{"formula": "Ge (Fd-3m, diamond, at 2 MHz, along [111])", "source": "measured", "longitudinal speed of sound [km/s]": 5.4}